Measured properties

## Tl2WO4 (Na2SO4(I) type, high-temperature hexagonal phase)
Lab-measured results
unit cell: a = 6.29 Å, c = 8.11 Å

## Mg (P63/mmc, hcp, 300 K)
Lab-measured results
unit cell: a = 3.21 Å, c = 5.21 Å